Experimental results

formula, source, shear modulus [GPa]
"Al2O3 (R-3c, polycrystal, corundum, polycrystalline average, 298 K)", lab-measured, 163
"LiBaF3 (Hill average of single-crystal constants, 293 K)", lab-measured, 46
"Mg0.94Fe0.06SiO3 (orthorhombic pyroxene, isotropic average, 298 K)", lab-measured, 74
"Sb (isotropic aggregate, extrapolated to 0 K, averaged literature data, 0 K)", lab-measured, 22
"V (polycrystal, averaged literature data, extrapolated to 0 K with empirical linear temperature law, 0 K)", lab-measured, 52
"BeO (P63mc, wurtzite, Hill average from single-crystal constants, 298 K)", lab-measured, 165
"MnO (isotropic average, 300 K)", lab-measured, 68
Cu (polycrystal), lab-measured, 47
Au (798 K), lab-measured, 17
"C (Fd-3m, diamond)", lab-measured, 535
TiN, lab-measured, 176
"Ni79P21 (amorphous, 283 K)", lab-measured, 41